Experiment gives Ag (fibre) a density of 10.5 g/cm³.